Laboratory data

FeVO3 (R-3c, corundum) | lab-measured | Néel temperature 446 K
LuCr(CN)6(H2O)4 (orthorhombic) | lab-measured | Néel temperature 2.8 K
Ho (listed as magnetic ordering temperature) | lab-measured | Néel temperature 135 K
Dy (helimagnetic to paramagnetic transition) | lab-measured | Néel temperature 180 K
YbFeO3 (Fe sublattice ordering) | lab-measured | Néel temperature 629 K
BiCrO3 (perovskite) | lab-measured | Néel temperature 110 K
Tb0.66Y0.34Sb | lab-measured | Néel temperature 9.8 K
Pb2CoNbO6 (perovskite) | lab-measured | Néel temperature 213 K